Reported measurements

composition	thermal conductivity (experimental) [W/(cm K)]
Be (273 K)	2.18
Ag (high-purity, 100 K)	4.5
Cu (polycrystal, oxygen-free high-conductivity, annealed)	3.91
Ge (373.2 K)	0.465
Mg0.97Ni0.03O (ceramic, solid solution, corrected to zero porosity, 1013.2 K)	0.0657
ZnS (300 K)	0.26
H2O (ice, 93 K)	0.07
Al2O3 (R-3c, sapphire, heat flow at 60 degrees to c axis, high-purity synthetic, 500 K)	0.242
Si (high-resistivity, 1000 ohm cm, 298 K)	1.45
Al2O3 (ceramic, 373 K)	0.26
Al2O3 (R-3c, sapphire, heat flow at 60 degrees to c axis, high-purity synthetic, 300 K)	0.46
CaF2	0.092
BeO	2.34
Pt0.8481Ir0.1519	0.23
CdSe (P63mc, wurtzite, 300 K)	0.09
ZrC (300 K)	0.2
TiO2 (P42/mnm, rutile, recommended value, 99.997% pure, along c, 300 K)	0.104
Al2O3 (specimen density and purity not shown, 1113.2 K)	0.0586
Pt (100 K)	0.75
Ir (fcc, 298 K)	1.47
Si (film, polycrystalline, P-doped n-type, resistivity 1 mohm cm, 300 K)	0.3
Ge (high purity, 600 K)	0.269
Nb (500 K)	0.567
Cu (purity at least 99.9%, 5 K)	138